Values from experiment

Ge (for Ag) by measurement -> defect level above the valence band 0.13 eV